Experiments find that PrBa2Cu3O7 (film, oxygen content 7-delta) has a unit cell of a = 3.882 Å, b = 3.93 Å, c = 11.79 Å.
Experiments find that TiN (Fm-3m, NaCl type) has a unit cell of a = 4.249 Å.